Measured properties

La4Ba2Cu2O10 (P4/mbm, La 422-phase, tetragonal P4/mbm) by measurement -> Curie temperature 5 K
HoMn0.2Fe0.8O2.8F0.2 by measurement -> Curie temperature 615 K
Ni0.91Cr0.09 (cubic) by measurement -> Curie temperature 124 K
Cu0.5Fe0.5Cr2S4 (Fd-3m, polycrystal, spinel, approximate, in 5 kOe field) by measurement -> Curie temperature 350 K
Ni (Fm-3m, fcc) by measurement -> Curie temperature 627 K
Mn3Cr2Ge3O12 (Ia-3d, garnet) by measurement -> Curie temperature 3.68 K
Ba2Fe30O46 (X-type hexaferrite) by measurement -> Curie temperature 786 K
Tb5Si2Ge2 (O(I), extrapolated; O(I) phase field-induced above its structural transition) by measurement -> Curie temperature 200 K
CuFe2O4 (spinel) by measurement -> Curie temperature 766 K
Ba2Ni7F18 (P1) by measurement -> Curie temperature 36 K
SrRuO3 (perovskite) by measurement -> Curie temperature 160 K
Cr5(CN)12(H2O)10 by measurement -> Curie temperature 240 K
Tb3Fe27.2V1.8H5.2 (C2/m, powder) by measurement -> Curie temperature 542 K
Sr4Ru3O10 (field along c axis) by measurement -> Curie temperature 105 K
Ho2Mn2O7 (Fd-3m, pyrochlore) by measurement -> Curie temperature 38 K
Eu2Ba6Cu4Si42 (type-I clathrate) by measurement -> Curie temperature 5 K
La0.7Nd0.3Fe10.7Co0.8Si1.5 (Fm-3c, NaZn13 type) by measurement -> Curie temperature 280 K
PrFe2 (Fd-3m, MgCu2 type) by measurement -> Curie temperature 500 K
Sc2FeRu2Rh3B2 (approximate) by measurement -> Curie temperature 300 K
EuI2 (monoclinic) by measurement -> Curie temperature 5 K
Ni0.39Fe0.585Mn0.025 by measurement -> Curie temperature 608 K
Pr2Fe14B by measurement -> Curie temperature 570 K
SmFe10W2 (I4/mmm, ThMn12 type) by measurement -> Curie temperature 532 K
La0.7Sr0.3MnO3 (approximate) by measurement -> Curie temperature 350 K
Co by measurement -> Curie temperature 1396 K
Bi2NiMnO6 (double perovskite, bulk, high-pressure phase) by measurement -> Curie temperature 140 K
Er0.5Ho0.5 (transition from helix to conical structure) by measurement -> Curie temperature 33 K
NdFeMnO5 (Pbam, polycrystal, approximate, onset of ZFC-FC split, few secondary phases present) by measurement -> Curie temperature 110 K
TbFe4As12 (Im-3, polycrystal, filled skutterudite, ferromagnetic-like transition, ferrimagnetic or canted) by measurement -> Curie temperature 38 K
Ni3Fe by measurement -> Curie temperature 873 K
Fe1.5Ge by measurement -> Curie temperature 444 K
Sr2FeReO6 (double perovskite) by measurement -> Curie temperature 405 K